Measured properties

- Ag (for Pb, 973 to 1208 K): diffusion prefactor D0 (measured) 0.22 cm²/s
- Zr (polycrystal, β, for Ta, 1173 to 1473 K): diffusion prefactor D0 (measured) 5.5e-05 cm²/s